Experimental results

[experimental] NiF2 (P42/mnm, rutile, X-ray density, 300 K): density = 4.815 g/cm³
[experimental] Te (given as specific gravity): density = 6.24 g/cm³
[experimental] Mg6Cr2CO3(OH)16(H2O)4 (stichtite): density = 2.18 g/cm³
[experimental] Bi2Te2S (R-3m, tetradymite, natural mineral): density = 7.237 g/cm³
[experimental] CuFe2(SO4)4(H2O)6 (P21/c, ransomite, from unit cell): density = 2.735 g/cm³
[experimental] Ho (given as specific gravity): density = 8.781 g/cm³
[experimental] SiO2 (amorphous, film, thermal oxide): density = 2.2 g/cm³
[experimental] HgNO3(H2O)1 (given as specific gravity): density = 4.785 g/cm³
[experimental] Br (solid, solidified): density = 4.1 g/cm³
[experimental] NaCa3UO2SO4(CO3)3F(H2O)10 (schroeckingerite): density = 2.55 g/cm³
[experimental] Sm4Ge3S12 (hexagonal, X-ray density): density = 4.73 g/cm³
[experimental] Ca3V8O22(H2O)15 (sherwoodite): density = 2.8 g/cm³
[experimental] K1.25Pb3.50Bi7.25Se15 (monoclinic, calculated from X-ray cell): density = 7.35 g/cm³
[experimental] SnTe (cubic, 298 K): density = 6.445 g/cm³
[experimental] AgBiS2 (matildite): density = 7.07 g/cm³
[experimental] Li0.5Fe2.5O4 (inverse spinel, 298 K): density = 4.75 g/cm³
[experimental] Al2SiO5 (kyanite): density = 3.665 g/cm³
[experimental] AlPO4 (hexagonal, 298 K): density = 2.59 g/cm³
[experimental] Hg2Cl2: density = 6.97 g/cm³
[experimental] V (printed as specific gravity): density = 6.11 g/cm³
[experimental] VO (cubic, defect NaCl type): density = 5.76 g/cm³
[experimental] ZnO (P63mc, zincite, specific gravity of natural gem): density = 5.7 g/cm³
[experimental] S (orthorhombic, 368.55 K): density = 2.04 g/cm³
[experimental] CsICl2 (trigonal): density = 3.86 g/cm³
[experimental] AgBr (Fm-3m): density = 6.47 g/cm³
[experimental] Cs2CrO4 (298 K): density = 4.23 g/cm³
[experimental] Mn4B (Fddd, δ, directly measured, not X-ray): density = 6.6 g/cm³
[experimental] TlCdF3 (Pm-3m, perovskite (cubic), 298 K): density = 7.309 g/cm³
[experimental] TlAl(SO4)2(H2O)12: density = 2.318 g/cm³
[experimental] Pb (Fm-3m, fcc, calculated from lattice constant, 293 K): density = 11.341 g/cm³
[experimental] Se (gray (hexagonal)): density = 4.81 g/cm³
[experimental] NaMgF3 (Pnma, neighborite): density = 3.03 g/cm³